formula	Poisson's ratio (experimental)
ZrSiO4 (metamict zircon, metamict, Hill average of single-crystal constants, 298 K)	0.302
NaCl (isotropic average of single-crystal elastic constants)	0.25
WC (hexagonal)	0.19
TaC	0.206